Reported measurements

According to lab measurements, Ti (alpha, for P, along c, 973 to 1123 K) has an activation energy of diffusion of 172 kJ/mol.
According to lab measurements, Zn (for In, along c, 444 to 689 K) has an activation energy of diffusion of 80 kJ/mol.
According to lab measurements, Sn (for Hg, 447 to 499 K) has an activation energy of diffusion of 112.2 kJ/mol.
According to lab measurements, Au (for Zn, 969 to 1287 K) has an activation energy of diffusion of 158 kJ/mol.
In the laboratory, Fe (polycrystal, α, from Snoek relaxation peak, for C, 314 K) shows an activation energy of diffusion of 83.7 kJ/mol.
In the laboratory, Fe (for Cr) shows an activation energy of diffusion of 250.8 kJ/mol.
According to lab measurements, Al2O3 (R-3c, corundum, representative literature value, for Al, along c) has an activation energy of diffusion of 500 kJ/mol.
According to lab measurements, Ti (polycrystal, β, for Zr, 1193 to 1773 K) has an activation energy of diffusion of 148.2 kJ/mol.
In the laboratory, Fe (Im-3m, bcc, interstitial solute, for N) shows an activation energy of diffusion of 76.1 kJ/mol.
According to lab measurements, Ni (polycrystal, for Cu, 1080 to 1613 K) has an activation energy of diffusion of 255 kJ/mol.
According to lab measurements, Co0.8Ni0.2 (polycrystal, paramagnetic region, for Ni, 1363 to 1519 K) has an activation energy of diffusion of 275.1 kJ/mol.
In the laboratory, Al (chemical diffusion, 0.015 at.% Be, for Be, 773 to 908 K) shows an activation energy of diffusion of 163.3 kJ/mol.
According to lab measurements, Ta (bcc, divacancy term of two-exponential fit, for Ta) has an activation energy of diffusion of 516 kJ/mol.
According to lab measurements, U (γ, for U, 1073 to 1343 K) has an activation energy of diffusion of 119.3 kJ/mol.
In the laboratory, Cu (for Ag) shows an activation energy of diffusion of 195.1 kJ/mol.
According to lab measurements, Fe (α, approximate value, ferrite, for C) has an activation energy of diffusion of 84 kJ/mol.
In the laboratory, Ge (for Bi, 900 to 1200 K) shows an activation energy of diffusion of 234 kJ/mol.
According to lab measurements, Fe0.942Si0.058 (for Fe, 1173 to 1523 K) has an activation energy of diffusion of 282.6 kJ/mol.
In the laboratory, Fe (δ, for Fe) shows an activation energy of diffusion of 238.5 kJ/mol.
In the laboratory, Pu (γ, for Pu, 492 to 593 K) shows an activation energy of diffusion of 118 kJ/mol.
In the laboratory, Fe (Fm-3m, γ, for Cu, 1558 to 1641 K) shows an activation energy of diffusion of 306.7 kJ/mol.
According to lab measurements, CaAl2Si2O8 (anorthite, dry, 1 bar, for O, 1073 to 1573 K) has an activation energy of diffusion of 234 kJ/mol.
In the laboratory, Ge (for Co, 900 to 1200 K) shows an activation energy of diffusion of 106 kJ/mol.
In the laboratory, KI (for I, 730 to 950 K) shows an activation energy of diffusion of 108 kJ/mol.